Values from experiment

Researchers measured Li2O (298 K) and found that its formation enthalpy is -592.6 kJ/mol.

Researchers measured ZrO2 (298 K) and found that its formation enthalpy is -1082 kJ/mol.

Researchers measured BeCl2 (298 K) and found that its formation enthalpy is -496 kJ/mol.

When Pr2O3 (298 K) is measured, the formation enthalpy is -1830 kJ/mol.

When P2O5 (298.15 K) is measured, the formation enthalpy is -1475 kJ/mol.

When VO2 (298.15 K) is measured, the formation enthalpy is -713.8 kJ/mol.

When SiO2 (amorphous, derived from solubility measurements, 298 K) is measured, the formation enthalpy is -897.8 kJ/mol.

When Mn2Hg5 is measured, the formation enthalpy is -32.2 kJ/mol.

When MoO3 is measured, the formation enthalpy is -754.3 kJ/mol.

Researchers measured FeS (P-62c, troilite, 298 K) and found that its formation enthalpy is -100 kJ/mol.

Researchers measured Na10H2W12O42(H2O)27 (298.15 K) and found that its formation enthalpy is -21898 kJ/mol.

Researchers measured Ni3Ti (hexagonal, 298 K) and found that its formation enthalpy is -139.3 kJ/mol.

Researchers measured Zn3As2 (P42/nmc) and found that its formation enthalpy is -136 kJ/mol.

Researchers measured Fe3Al2Si3O12 (almandine, 298 K) and found that its formation enthalpy is -5261.3 kJ/mol.

Researchers measured Al6Si2O13 (mullite, 298 K) and found that its formation enthalpy is -6816.2 kJ/mol.

Researchers measured FeCl3 (298 K) and found that its formation enthalpy is -400.7 kJ/mol.